Experimental results

compound	bond length (measured) [Å]
Se (P3121, trigonal, for Se-Se)	2.373
GaAs (for Ga-As)	2.43
CaMgSi2O6 (diopside, mean over octahedral M1 site, for Mg-O)	2.077
Y (P63/mmc, hcp, for Y-Y, 293 K)	3.554
KHCO3 (for O-H)	1.03
SiO2 (rutile type, the four equal bonds of the octahedron, for Si-O)	1.757
KAlSi3O8 (microcline, mean over 8 oxygen neighbours, for K-O)	2.92
Ne (Fm-3m, fcc, for Ne-Ne, 20.4 K)	3.18
WO3 (P-1, β, triclinic, shortest bond of W(3) site, W(3)-O(9), for W-O, 298 K)	1.715
CsMnF3 (Mn(2) site, shortest in octahedron, for Mn-F)	2.12
ICl2SbCl6 (within ICl2 cation, shorter of two bonds, for I-Cl)	2.29
CsCl (Fm-3m, rocksalt, for Cs-Cl)	3.47
MoAs2O7 (As5+ site, shortest of four, for As-O)	1.6708
CuAgS (stromeyerite, linear Ag site, second bond, for Ag-S)	2.45
KMoO3 (cubic perovskite, for Mo-O)	1.96
Mn(H2O)6ZnBr4 (Pbam, shortest Zn-Br distance, for Zn-Br)	2.392
Ti2.5Sb (P42/mmc, tetragonal, Ti2Bi type, for Ti-Ti)	2.8
NdBrH2 (R-3m, for Nd-Br)	2.934
AgCNO (R-3, trigonal, for Ag-C)	2.17
LiMnP (P4/nmm, LiMnP type, for Li-P)	2.59
Y2SiO5 (X1, monoclinic, average over Y1 site (nine-coordinated), for Y-O)	2.456
NSSb2F11 (P21/c, terminal F, for Sb-F)	1.86
AgO (monoclinic, Ag(III)-O distance, for Ag-O)	2.03
Bi1.3Sb0.7Ni9S8 (P4/mmm, hauchecornite, for Bi-Ni)	2.7